Laboratory data

| composition | Seebeck coefficient [μV/K], measured |
|---|---|
| Pt (1873 K) | -28.8 |
| Fe (99.95% pure, 173 K) | 17.5 |
| W18O49 (polycrystal, spark plasma sintered, nominal WO2.72, 863 K) | -24 |
| Al71Pd20Re9 (icosahedral quasicrystal, 298 K) | 80 |
| Al64Cu20Co15Si1 (decagonal quasicrystal, in the basal plane, 298 K) | -4.5 |
| Y5Ge3 | -8.1 |
| Mo3Si | -1 |
| Ba8Ga16Si30 (8.7e+20 carriers per cm³, 298 K) | -47 |
| Ti (orientation average, 150 K) | 0 |
| PbTe (4e+19 carriers per cm³, p-type, approximate carrier density, 298 K) | 70 |
| Cd84Yb16 (icosahedral quasicrystal, 298 K) | 14 |
| Mo (older Pb reference scale, 273 K) | 4.57 |
| W (273 K) | 0.8 |
| Ti (polycrystal, 950 K) | -3 |
| CoSi | -72 |
| Ga0.5In0.5Sb (polycrystal, 3.1e+17 carriers per cm³, Te-doped, 300 K) | -183 |
| SnSe (polycrystal, 4.5e+20 carriers per cm³, n-type, 3% Sb-doped, sintered nanostructured, 823 K) | -105.1 |
| V3S4 | 13.1 |
| VO2 (high-temperature, metallic phase, above transition, 373 K) | -21 |
| LaC2 | -1.8 |
| Be (300 K) | 1.7 |
| Er (300 K) | -0.1 |
| LaS1.489 (cation-deficient R3-xS4 phase, metallic conduction, 773 K) | -153 |
| Tl2Ba2CaCu1.88Co0.12O8 (ceramic, Tl-2212, nominal cations, 300 K) | 7.1 |
| Au (973 K) | 3.7 |
| Ba7.77Ga14.55Si31.69 (Pm-3n, polycrystal, 9.5e+20 carriers per cm³, type-I clathrate, n-type, 298 K) | -49.2 |
| Mn (150 K) | -7 |
| Ge0.3Si0.7 (1.5e+20 carriers per cm³, n-type, P-doped, 1173 K) | -257 |
| Tl2Mo6Se6 (near-constant high-temperature value, along c) | -40 |
| TiC0.6 (298 K) | -4 |
| CeCu2Si2 (high temperature) | 15 |
| CuTi2S4 (Fd-3m, spinel, 298 K) | -11.8 |